Laboratory data

MoS2 (hexagonal) | experimental | heat capacity 15.19 cal/(mol K)
Tl2O3 (298.15 K) | experimental | heat capacity 25.2 cal/(mol K)